| formula | thermal conductivity [W/(m K)], experimental |
|---|---|
| Al2O3 (ceramic, density 3.5 g/cm3, not fully dense, 1073 K) | 7.6 |
| Pb (150 K) | 38 |